Laboratory data

Experiment gives PbMo6S8 (Chevrel) a superconducting temperature of 12.7 K.

Experiment gives Pd2HfIn (polycrystal, Heusler, magnetic onset at 2.5 mT) a superconducting temperature of 2.3 K.

Experiment gives Zr5Re24 (I-43m, A12 (chi phase)) a superconducting temperature of 7.4 K.

Experiments find that Bi2Sr2CaCu2O8 (as-grown) has a superconducting temperature of 85 K.

Experiments find that Ta (cubic) has a superconducting temperature of 4.4 K.

Experiment gives Tl2Ba2Ca0.8Y0.2Cu2O8 (ceramic, Tl-2212, nominal cations) a superconducting temperature of 77 K.

Experiments find that HgBa2Ca2Cu3O8 (Hg-1223, oxygen content nominal) has a superconducting temperature of 135.4 K.

Experiment gives La80Ga20 (amorphous, liquid-quenched metallic glass) a superconducting temperature of 3.8 K.

Experiment gives Am (dhcp) a superconducting temperature of 0.8 K.

Experiments find that Tl (zero magnetic field) has a superconducting temperature of 2.38 K.

Experiments find that V3Ga (Pm-3n, A15, bronze-processed, without added elements) has a superconducting temperature of 15 K.

Experiments find that PbMo6S8 (Chevrel phase, approximate value) has a superconducting temperature of 15 K.

Experiment gives Sr2RuO4 a superconducting temperature of 1.5 K.

Experiment gives TlBa2Ca2Cu3O8.5 (P4/mmm, nominal oxygen content) a superconducting temperature of 110 K.

Experiment gives Bi2Sr2CaCu2O8 (nominal formula, oxygen content variable) a superconducting temperature of 85 K.

Experiment gives LaBa2Cu3O7 (123, special process suppressing La/Ba site exchange) a superconducting temperature of 97 K.

Experiment gives La1.84Sr0.16CuO4 (overdoped) a superconducting temperature of 39 K.

Experiment gives SmSrBaCu3O6.94 (polycrystal, annealed in argon at 850 C, then in oxygen at 450 C) a superconducting temperature of 85 K.

Experiments find that BaBi3 (tetragonal) has a superconducting temperature of 5.8 K.

Experiments find that Sr0.85Nd0.15CuO2 has a superconducting temperature of 40 K.

Experiments find that La (α (hexagonal close-packed)) has a superconducting temperature of 4.9 K.

Experiment gives VN (Fm-3m, NaCl structure, approximate) a superconducting temperature of 8.5 K.

Experiments find that Nb3Ga (Pm-3n, Cr3Si type, nearly stoichiometric, quenched and annealed) has a superconducting temperature of 20.3 K.

Experiment gives RuSr2GdCu2O8 (ceramic, intra-granular transition) a superconducting temperature of 49 K.